By experiment, one obtains for TiC (fcc) a thermal conductivity of 0.21 W/(cm K).

Measurements on Fe (298.2 K) yield a thermal conductivity of 0.791 W/(cm K).

Measurements on Ti (P63/mmc, polycrystal, hcp, 295 K) yield a thermal conductivity of 0.2 W/(cm K).

Measurements on Ru (291 K) yield a thermal conductivity of 1.052 W/(cm K).

By experiment, one obtains for InAs (165 K) a thermal conductivity of 0.57 W/(cm K).

By experiment, one obtains for AlSb (F-43m, zincblende) a thermal conductivity of 0.7 W/(cm K).

By experiment, one obtains for HfO2 (specimen density and purity not reported, 368.2 K) a thermal conductivity of 0.0161 W/(cm K).

By experiment, one obtains for Y3Fe5O12 (300 K) a thermal conductivity of 0.074 W/(cm K).

By experiment, one obtains for TiO2 (P42/mnm, rutile, along a, 79 K) a thermal conductivity of 0.195 W/(cm K).

Measurements on AlSb (F-43m, polycrystal, zincblende, 950 K) yield a thermal conductivity of 0.13 W/(cm K).

Measurements on ZnSO4(H2O)7 (0.25 wt% FeSO4·7H2O impurity, second cooling run, 8.1 K) yield a thermal conductivity of 1.315 W/(cm K).

By experiment, one obtains for SiC (F-43m, polycrystal, β (cubic), made by pyrolysis of chlorosilanes, 37.5 K) a thermal conductivity of 2.13 W/(cm K).